{"formula": "BaSiO3 (amorphous, at 589 nm)", "source": "lab-measured", "refractive index": 1.646}
{"formula": "CaMg0.954Ti0.046Al0.091Si1.909O6 (at 589 nm, clinopyroxene, greatest principal value)", "source": "lab-measured", "refractive index": 1.705}